Reported measurements

Experiments find that GaAs (acceptor, isolated impurity limit, approximate, for Mn) has a defect level above the valence band of 0.1 eV. Experiments find that SiC (P63mc, 4H, acceptor, for B) has a defect level above the valence band of 0.63 eV. Experiments find that Ge (single acceptor, for vacancy) has a defect level above the valence band of 0.2 eV. Experiment gives GaN (deep acceptor, singly negative (V_Ga-2O_N)1-, Coulomb term neglected, for Ga vacancy-two oxygen complex, 298 K) a defect level above the valence band of 0.55 eV. Experiment gives Si (acceptor, for dislocation) a defect level above the valence band of 0.06 eV. Experiment gives NiO (acceptor, Li on Ni site, approximate, for Li) a defect level above the valence band of 0.3 eV. Experiment gives InSb (for Zn, 5 to 100 K) a defect level above the valence band of 0.008 eV. Experiments find that GaAs (for Ga vacancy) has a defect level above the valence band of 0.042 eV. Experiments find that GaP (F-43m, zincblende, shallow acceptor, P site, for Si) has a defect level above the valence band of 0.21 eV. Experiments find that Si (donor, for Au) has a defect level above the valence band of 0.34 eV. Experiments find that GaAs (thermal energy, from fitting between 4 and 300 K, for Cr) has a defect level above the valence band of 0.74 eV. Experiments find that CdSe (acceptor, for Cd deficiency) has a defect level above the valence band of 1 eV. Experiments find that GaN (Zn on Ga site, blue luminescence band, for Zn) has a defect level above the valence band of 0.4 eV. Experiment gives Si (electron-irradiated, for aluminium-related defect) a defect level above the valence band of 0.39 eV. Experiments find that GaAs (acceptor, Ga site, for Mn) has a defect level above the valence band of 0.11 eV. Experiments find that SiC (P63mc, 6H, deep B acceptor, B-implanted Al-doped epitaxial layer, for B) has a defect level above the valence band of 0.58 eV.